composition, source, linear thermal expansion coefficient [10⁻⁶/K]
Ag (1200 K), measured, 28.1
Ni (at 273 or 293 K), measured, 12.8
"Cd (approximate value, 298 K)", measured, 30
"CaSiO3 (wollastonite, 298 to 1073 K)", measured, 6.7
"Nb (Im-3m, bcc, 773 K)", measured, 7.63
"C (Fd-3m, diamond)", measured, 1.19
"Na2Si2O5 (amorphous, glass)", measured, 14.6
Ba (350 K), measured, 18
Mo2B5 (1300 to 2300 K), measured, 9.9
SmS (200 K), measured, 11.3
"Pb (Fm-3m, A1 (fcc), 273 to 373 K)", measured, 29.4
"ThO2 (Fm-3m, fluorite)", measured, 10.1
"Bi4(SiO4)3 (ceramic, sintered at 900 °C)", measured, 7.09
Cu (mean value), measured, 17
"Ho2O3 (bcc, mean)", measured, 7.9
"Cr2O3 (R-3c, corundum, along c, 1743 to 1943 K)", measured, 12.4